- Li2ZrF6 (P-31m, Li2ZrF6 type): unit cell (measured) a = 4.98 Å, c = 4.66 Å
- (Pb2FeS3)0.58NbS2 (orthorhombic misfit layer, both sublattices): unit cell (measured) c = 14.106 Å
- FeAsS (arsenopyrite): unit cell (measured) a = 6.43 Å, b = 9.53 Å, c = 5.66 Å
- NH3OHAl(SO4)2(H2O)12 (cubic alum, 294 K): unit cell (measured) a = 12.314 Å
- Cd0.1Fe1.9SnS4 (cubic): unit cell (measured) a = 10.35 Å
- NaBe(OH)Si3O7 (eudidymite): unit cell (measured) a = 12.62 Å, b = 7.37 Å, c = 13.99 Å
- Na2SO4 (thenardite): unit cell (measured) a = 9.829 Å, b = 12.302 Å, c = 5.868 Å
- ZnS (R3m, 12R, hexagonal axes): unit cell (measured) a = 3.82 Å, c = 37.44 Å
- Pb11Sb13S32 (disulfodadsonite, triclinic): unit cell (measured) a = 4.123 Å, b = 17.427 Å, c = 19.17 Å
- Ca2Mg5Si8O22(OH)2 (tremolite, 298 K): unit cell (measured) a = 9.84 Å, b = 18.052 Å, c = 5.275 Å
- Zn0.98V0.02O (P63mc, powder, wurtzite): unit cell (measured) c = 5.206 Å
- Co2Ge (P63/mmc, NiAs type): unit cell (measured) a = 3.917 Å, c = 5.045 Å
- Na2CO3 (γ, average structure of incommensurate phase, 293 K): unit cell (measured) a = 8.904 Å, b = 5.239 Å, c = 6.042 Å
- ZrSi (orthorhombic): unit cell (measured) a = 6.995 Å, b = 3.79 Å, c = 5.3 Å
- AlAs (298 K): unit cell (measured) a = 5.66 Å
- Nd0.5Ca0.1Sr0.4MnO3 (polycrystal, orthorhombic perovskite): unit cell (measured) a = 5.42 Å, b = 7.633 Å, c = 5.454 Å
- TaSe2 (P63/mmc, 2Ha-NbS2 type): unit cell (measured) c = 12.72 Å
- Fe(OH)2 (hexagonal): unit cell (measured) a = 3.246 Å
- Mg5Ca(CO3)(PO4)3(OH) (heneuite): unit cell (measured) a = 6.307 Å, b = 10.839 Å, c = 8.674 Å
- CaSO4(H2O)0.5 (bassanite): unit cell (measured) a = 6.937 Å, c = 6.345 Å
- Fe (Im-3m, bcc): unit cell (measured) a = 2.868 Å
- CdY4S7 (Y5S7 type): unit cell (measured) c = 11.46 Å
- IrMo3 (Pm-3n, A15): unit cell (measured) a = 4.974 Å
- NbF5 (monoclinic): unit cell (measured) a = 9.62 Å, b = 14.43 Å, c = 5.12 Å
- PaO2 (face-centred cubic): unit cell (measured) a = 5.509 Å
- NaHS3O10 (monoclinic): unit cell (measured) a = 7.074 Å, b = 13.786 Å, c = 8.481 Å
- Ag2Se (orthorhombic): unit cell (measured) a = 4.333 Å, b = 7.062 Å, c = 7.764 Å
- Am0.5Pa0.5O2 (Fm-3m, fluorite): unit cell (measured) a = 5.458 Å
- Fe3C (cementite): unit cell (measured) a = 4.525 Å, b = 5.088 Å, c = 6.74 Å
- Ag (cubic cell edge, two-digit value): unit cell (measured) a = 4.1 Å
- Cd3(P3O9)2(H2O)10: unit cell (measured) a = 9.424 Å, b = 17.87 Å, c = 7.762 Å
- PbBi4Se1.05Te5.95 (trigonal, annealed at 500 C and quenched): unit cell (measured) a = 4.373 Å, c = 23.84 Å